{"formula": "InLiSe2 (β-NaFeO2 type)", "source": "measured", "unit cell": "a = 7.183 Å, b = 8.398 Å, c = 6.781 Å"}
{"formula": "Mn1.63Ti1.37O4 (Fd-3m, spinel)", "source": "measured", "unit cell": "a = 8.66 Å"}
{"formula": "Bi4(GeO4)3", "source": "measured", "unit cell": "a = 10.52 Å"}
{"formula": "Mg3Si4O10(OH)2 (talc, triclinic cell)", "source": "measured", "unit cell": "a = 5.29 Å, b = 9.173 Å, c = 9.46 Å"}
{"formula": "PaN (Fm-3m, NaCl type)", "source": "measured", "unit cell": "a = 5.047 Å"}
{"formula": "CrB (orthorhombic (ξ))", "source": "measured", "unit cell": "b = 7.8 Å"}
{"formula": "Ta2N (B8_1)", "source": "measured", "unit cell": "a = 3.048 Å, c = 4.918 Å"}
{"formula": "LiMgSb (antifluorite type)", "source": "measured", "unit cell": "a = 6.623 Å"}
{"formula": "FeO (nearly stoichiometric, Fe0.99-1.00O)", "source": "measured", "unit cell": "a = 4.326 Å"}
{"formula": "Cu3(NH4)2P8O24 (Cu3(NH4)2P8O24 type)", "source": "measured", "unit cell": "a = 9.846 Å, b = 7.962 Å, c = 7.261 Å"}
{"formula": "Cs2KPdF6 (I4/mmm, tetragonal distorted elpasolite)", "source": "measured", "unit cell": "a = 6.39 Å, c = 9.32 Å"}
{"formula": "CaMnO3 (orthorhombic perovskite)", "source": "measured", "unit cell": "a = 5.27 Å, b = 5.275 Å, c = 7.464 Å"}
{"formula": "YBa2Cu2.82Fe0.15Al0.03O6.89 (ceramic, 123, tetragonal)", "source": "measured", "unit cell": "a = 3.871 Å, c = 11.691 Å"}
{"formula": "V3Ga (Pm-3n, Cr3Si type (A15))", "source": "measured", "unit cell": "a = 4.815 Å"}
{"formula": "MnS (P63mc, γ, B4)", "source": "measured", "unit cell": "a = 3.99 Å, c = 6.47 Å"}
{"formula": "FeS2 (pyrite, natural, weakly anisotropic triclinic pyrite)", "source": "measured", "unit cell": "a = 5.417 Å, b = 5.417 Å, c = 5.417 Å"}
{"formula": "Li2Te (Fm-3m, antifluorite)", "source": "measured", "unit cell": "a = 6.504 Å"}
{"formula": "VCrO4 (orthorhombic)", "source": "measured", "unit cell": "a = 5.579 Å, b = 8.225 Å, c = 5.989 Å"}
{"formula": "SmOF (α, cubic fluorite-like)", "source": "measured", "unit cell": "a = 5.519 Å"}
{"formula": "Cu3Sn (ε, orthorhombically deformed A3, approximate composition)", "source": "measured", "unit cell": "a = 5.51 Å, c = 4.32 Å"}
{"formula": "RbHSeO4 (II, monoclinic, monoclinic angle is gamma, 423 K)", "source": "measured", "unit cell": "a = 19.464 Å, b = 4.624 Å, c = 7.599 Å"}
{"formula": "SrLa2Se4 (I-43d, Th3P4 type)", "source": "measured", "unit cell": "a = 9.124 Å"}
{"formula": "(NH4)3TiF5O2 (Fm-3m)", "source": "measured", "unit cell": "a = 9.231 Å"}
{"formula": "Tb4O7 (Fm-3m, cubic)", "source": "measured", "unit cell": "a = 5.29 Å"}